Reported measurements

compound	density (lab-measured) [g/cm³]
Ca3Al2O6 (β)	3.04
BeMg3Al8O16 (P63mc, taaffeite, calculated from X-ray cell)	3.579
MoF6 (orthorhombic, 77.16 K)	3.519
Pb5(VO4)3Cl (P63/m, vanadinite, specific gravity)	6.9
NH4HgCl2(SCN) (from X-ray cell)	3.24
UO2Cl2	5.28
NH4CaAsO4(H2O)6 (288 K)	1.905
CoCl2 (hexagonal, 298 K)	3.356
Cs4Sn5S12(H2O)2 (orthorhombic, calculated from X-ray cell)	3.39
Ag1.55Cu0.45S (cubic (I), 573 K)	6.635
Te (crystalline form, given as specific gravity)	6.25
NH4VO3 (Pbcm)	2.326